As measured, Ni2MnSn is found to have a saturation moment per atom of 1.02 μB.
Fe (film, bcc, 5.5 monolayer film between Ag layers on Ag(001), layer-averaged, low temperature) was studied experimentally, and its saturation moment per atom equals 2.58 μB.
YFe3H5 was studied experimentally, and its saturation moment per atom equals 0.633 μB.
As measured, Tb (α', ferromagnetic moment near 0 K, easy axis, along b, 0 K) is found to have a saturation moment per atom of 9.34 μB.
As measured, UGe2 (along a) is found to have a saturation moment per atom of 0.493 μB.
Na2CoCrF7 (spontaneous moment, extrapolated to 0 K) was studied experimentally, and its saturation moment per atom equals 0.00491 μB.
Fe0.65Ni0.35 (fcc, 0 K) was studied experimentally, and its saturation moment per atom equals 1.7 μB.
Ag2NiFeF7 (spontaneous moment, extrapolated to 0 K) was studied experimentally, and its saturation moment per atom equals 0.191 μB.